Experimental results

| compound | unit cell, experimental |
|---|---|
| Pb5SbAsS8 (geocronite) | a = 9 Å, b = 31.9 Å, c = 8.5 Å |
| Sn4P3 (R-3m, As3Sn4 type) | a = 3.968 Å, c = 35.331 Å |
| Zr2Si (I4/mcm, CuAl2 type (C16)) | a = 6.612 Å, c = 5.294 Å |
| K4Fe(CN)6(H2O)3 (monoclinic) | a = 9.38 Å, b = 16.84 Å, c = 9.4 Å |